Measured properties

[experimental] H0.12Ta0.88 (bcc): superconducting temperature = 2.81 K
[experimental] Tl1.58Ba2CuO5.30 (polycrystal, as quenched): superconducting temperature = 64 K
[experimental] LiTi2O4: superconducting temperature = 13.7 K
[experimental] UPt3 (lower of two superconducting transitions): superconducting temperature = 0.48 K
[experimental] La1.7Dy0.1Sr0.2CuO4 (onset, oxygen content 4-y): superconducting temperature = 32 K
[experimental] YBa2Cu2.91Ni0.09O7 (polycrystal): superconducting temperature = 76.5 K
[experimental] Bi2Sr2Ca2Cu3O10 (Bi-2223, highest reported, ideal formula): superconducting temperature = 110 K
[experimental] (Mo0.8Re0.2)80P10B10 (amorphous, metallic glass): superconducting temperature = 8.71 K
[experimental] Tl2Ba2Ca2Cu3O10 (I4/mmm, approximate): superconducting temperature = 125 K
[experimental] Cd (zero magnetic field): superconducting temperature = 0.56 K
[experimental] PbMo6S8: superconducting temperature = 14.5 K
[experimental] YBa2Cu3O7 (lower of two closely spaced transitions, zero field): superconducting temperature = 90.71 K
[experimental] Ru0.45V0.55 (Pm-3m, B2): superconducting temperature = 4 K
[experimental] Pt2Y (Fd-3m, C15): superconducting temperature = 1.7 K
[experimental] Bi2Sr2CaCu2O8 (Bi-2212): superconducting temperature = 94 K
[experimental] Tl (P63/mmc, hcp): superconducting temperature = 2.33 K
[experimental] YBa2Cu4O8 (124 structure, approximate): superconducting temperature = 80 K
[experimental] Hg0.8Tl0.2Ba2CaCu2O6.118 (ceramic, zero resistance, as sintered): superconducting temperature = 111 K
[experimental] Tl (hcp): superconducting temperature = 2.39 K
[experimental] AlNb3: superconducting temperature = 18 K
[experimental] Bi2Sr2CaCu2O8 (oxygen stoichiometry approximate): superconducting temperature = 84 K
[experimental] MgB2 (natural isotopic abundance): superconducting temperature = 39 K
[experimental] Nb3Ga (highest value, near ideal stoichiometry): superconducting temperature = 20.3 K
[experimental] PbSr2Ca2Cu3O9 (Pb-1223, highest reported, nominal oxygen content): superconducting temperature = 122 K